The forbidden gap in K2Cu2GeS4 amounts to 2.3 eV.

Ge2Zr has no forbidden gap: it is a metal.

Another example is Cu2EuGeSe4, with a forbidden gap of 1.74 eV.

Y6Ge2.5S14 is a semiconductor with a forbidden gap of 1.71 eV.